Reported measurements

Measurements on KBrO3 (298 K) yield a standard entropy of 149 J/(mol K).

Measurements on CuO (298 K) yield a standard entropy of 42.66 J/(mol K).

By experiment, one obtains for Na2B4O7(H2O)10 (borax, 298 K) a standard entropy of 586 J/(mol K).

Measurements on Tl5Te2Cl (298 K) yield a standard entropy of 474.1 J/(mol K).